Values from experiment

- Fe50Co50 (Permendur, nominal percent composition, 293 K): saturation magnetisation (measured) 2.4 T
- CoFe2O4 (spinel, 0 K): saturation magnetisation (measured) 0.6 T
- Y1.92Sm0.1Ca0.98Fe4.02Ge0.98O12 (film, garnet, ion-implanted film, near room temperature): saturation magnetisation (measured) 0.0176 T
- Fe82B10Si8 (amorphous): saturation magnetisation (measured) 1.63 T